Laboratory data

Researchers measured YFe0.6Mn0.4O3 (weak ferromagnet (canted antiferromagnet)) and found that its Curie temperature is 375 K.

When NpRe2 (P63/mmc, MgZn2 type) is measured, the Curie temperature is 47 K.

When CoAl0.2Fe1.8O4 (Fd-3m, powder, spinel, ferrimagnetic Néel temperature) is measured, the Curie temperature is 765 K.

Researchers measured Gd0.41Cu0.59 (amorphous, film, approximate, sputtered) and found that its Curie temperature is 75 K.

When La0.7Ca0.3MnO3 (perovskite) is measured, the Curie temperature is 230 K.

When YFe2 (Fd-3m, MgCu2 type) is measured, the Curie temperature is 535 K.

When Mn0.55Al0.45 is measured, the Curie temperature is 623 K.

Researchers measured La0.5Ca0.5MnO3 (charge-orders and turns antiferromagnetic at 135 K) and found that its Curie temperature is 225 K.

Researchers measured Pd0.95Ni0.05 (approximate) and found that its Curie temperature is 90 K.

When La0.5Ca0.5MnO3 (approximate, paramagnetic to ferromagnetic on cooling, antiferromagnetic at lower temperature) is measured, the Curie temperature is 225 K.

Researchers measured RbNi0.75Co0.25F3 and found that its Curie temperature is 109 K.

Researchers measured Ni and found that its Curie temperature is 636 K.

Researchers measured Ba2CrWO6 (hexagonal) and found that its Curie temperature is 141 K.

Researchers measured Ni0.36Fe0.54Mn0.1 and found that its Curie temperature is 396 K.

Researchers measured Mn(NH4)2(SO4)2(H2O)6 and found that its Curie temperature is 0.18 K.

Researchers measured Er (P63/mmc, hcp, conical ferromagnet to sinusoidal antiferromagnet) and found that its Curie temperature is 20 K.

When EuS (Fm-3m, rock-salt) is measured, the Curie temperature is 16.6 K.

When Y3Fe5O12 (Ia-3d, garnet, ferrimagnetic ordering, listed as Neel temperature) is measured, the Curie temperature is 560 K.

When Sm1.5Gd0.5Fe16CoN2.9 (R-3m, powder, Th2Zn17 type) is measured, the Curie temperature is 880 K.

Researchers measured CoV2O4 (spinel) and found that its Curie temperature is 145 K.

Researchers measured MnSi (P213, film, B20, strained epitaxial film on Si(111), approximate) and found that its Curie temperature is 43 K.

Researchers measured Cu0.35Mn0.65Fe2O4 and found that its Curie temperature is 592 K.

When Nd6Mn23 is measured, the Curie temperature is 416 K.

When Pr0.3Gd0.2Sr0.41Ba0.09CoO3 (rhombohedral perovskite) is measured, the Curie temperature is 176 K.